Experimental results

- Al: heat capacity (experimental) 24.7 J/(mol K)
- Se (298.15 K): heat capacity (experimental) 25.45 J/(mol K)
- Co (298 K): heat capacity (experimental) 24.8 J/(mol K)
- B4C (298 K): heat capacity (experimental) 53.1 J/(mol K)
- As2Se3 (crystalline, 300 K): heat capacity (experimental) 123 J/(mol K)
- IrBr3 (298.15 K): heat capacity (experimental) 105.5 J/(mol K)
- Mo (standard conditions): heat capacity (experimental) 23.9 J/(mol K)
- PbO (litharge, mean over range, 273 to 373 K): heat capacity (experimental) 49.2 J/(mol K)
- BN (298.15 K): heat capacity (experimental) 19.728 J/(mol K)
- RbBr (298.15 K): heat capacity (experimental) 52.8 J/(mol K)
- BaTiO3 (300 K): heat capacity (experimental) 120 J/(mol K)
- BeO (ceramic, 293 K): heat capacity (experimental) 25.14 J/(mol K)
- C (graphite, 293 K): heat capacity (experimental) 8.39 J/(mol K)
- CuSO4(H2O) (298 K): heat capacity (experimental) 130.9 J/(mol K)
- MgO (Fm-3m, polycrystal, periclase, 307.6 K): heat capacity (experimental) 38 J/(mol K)
- SiC (CVD): heat capacity (experimental) 26.4 J/(mol K)